Values from experiment

compound	electron mass (experimental) [m_e]
InP (F-43m, zincblende)	0.0765
TlS (I4/mcm, tetragonal)	0.07
InSb (effective mass, 300 K)	0.01
GaAs (conductivity, 300 K)	0.068
Ge (Faraday rotation mass at indirect minimum, 300 K)	0.135
GaAs (Γ valley, 298 K)	0.067
HgTe (F-43m, zincblende, density-of-states, 300 K)	0.03
Ga2Te3 (F-43m, α, cubic)	0.39
Si (density-of-states, including 6 equivalent valleys)	1.08
Si (Fd-3m, diamond cubic, density-of-states, per valley, 300 K)	0.33
GaAs (F-43m, zincblende, density-of-states, 298 K)	0.07
Si (conductivity)	0.25